Reported measurements

composition & method & birefringence \\
\hline
KAlSi2O6 (at 589 nm, leucite, tetragonal, uniaxial positive) & experiment & 0.001 \\
CuSiO2(OH)2 (R-3, at 589 nm, dioptase, approximate value) & experiment & 0.053 \\